Experimental results

Task: give the experimental result for P2O5 (298 K).
Answer: formation enthalpy -366 kcal/mol